Reported measurements

[lab-measured] PbFe0.5Nb0.5O3 (ceramic, perovskite, at 1 kHz, 93.4% dense, sintered at 1100 C, 298 K): static permittivity = 3660
[lab-measured] CdSe (along c): static permittivity = 11
[lab-measured] Mg1.92Cu0.08SiO4 (ceramic, at microwave frequency): static permittivity = 6.3
[lab-measured] Si0.49C0.51 (amorphous, film, hydrogenated): static permittivity = 6.1
[lab-measured] BaCO3 (witherite, at 75 cm wavelength, along b): static permittivity = 7.5
[lab-measured] BaSnO3 (perovskite, 298 K): static permittivity = 18
[lab-measured] TiO2 (ceramic, rutile, microwave frequency, conventionally sintered at 1300 C): static permittivity = 101
[lab-measured] InP (F-43m, zincblende): static permittivity = 13
[lab-measured] Pb3MgNb2O9 (ceramic, perovskite, under 5 MV/m bias field, relaxor): static permittivity = 3000
[lab-measured] Bi0.6Na0.4Ti0.8Ni0.1Zr0.1O3 (film, perovskite, rhombohedral, at 100 kHz, sol-gel film, 298 K): static permittivity = 373
[lab-measured] NaF (Fm-3m, rock salt): static permittivity = 5.1
[lab-measured] Si (low-frequency limit of optical data, 300 K): static permittivity = 12